[measured] PbO (298 K): standard entropy = 67.78 J/(mol K)
[measured] Re2O7 (298 K): standard entropy = 207.37 J/(mol K)
[measured] Ho (P63/mmc, hcp, 298 K): standard entropy = 74.99 J/(mol K)
[measured] Fe0.90S (pyrrhotite, 298.15 K): standard entropy = 63.2 J/(mol K)
[measured] PbTiO3 (298 K): standard entropy = 112 J/(mol K)
[measured] Ag2O (298.15 K): standard entropy = 121.3 J/(mol K)
[measured] UAs (298 K): standard entropy = 97.4 J/(mol K)
[measured] As2O5 (298 K): standard entropy = 105 J/(mol K)
[measured] In(OH)3 (298 K): standard entropy = 104.6 J/(mol K)
[measured] HgS (cinnabar, 298 K): standard entropy = 82.42 J/(mol K)
[measured] Li2Se (298.15 K): standard entropy = 71.13 J/(mol K)
[measured] Ca2Al2O5(H2O)8 (298 K): standard entropy = 414.22 J/(mol K)
[measured] WC (298 K): standard entropy = 32.091 J/(mol K)
[measured] CaB4O7: standard entropy = 134.72 J/(mol K)
[measured] Fe0.95O (wustite, 298 K): standard entropy = 57.49 J/(mol K)
[measured] Gd (P63/mmc, hcp, 298 K): standard entropy = 66.4 J/(mol K)
[measured] MgO (298 K): standard entropy = 28 J/(mol K)
[measured] KI (cubic, 298 K): standard entropy = 106.3 J/(mol K)
[measured] CdO (monteponite, 298.15 K): standard entropy = 54.8 J/(mol K)
[measured] Na0.81K0.19AlSi1.81O5.62(H2O)2.18 (merlinoite, 298.15 K): standard entropy = 319.2 J/(mol K)
[measured] HgO (red, 298.15 K): standard entropy = 70.25 J/(mol K)
[measured] Se (amorphous): standard entropy = 48 J/(mol K)
[measured] AlSb (298 K): standard entropy = 69 J/(mol K)
[measured] Mo2S3 (monoclinic, 298 K): standard entropy = 115 J/(mol K)